formula, source, unit cell
"DyMnO3 (P63cm, hexagonal)", measured, "a = 6.182 Å, c = 11.45 Å"
"Mn3Sn (P63/mmc, hexagonal DO19)", measured, "a = 5.66 Å, c = 4.53 Å"
"PrRu4P12 (Im-3, filled skutterudite)", measured, a = 8.042 Å
"La2NiO4 (I4/mmm, K2NiF4 type)", measured, "a = 3.876 Å, c = 12.683 Å"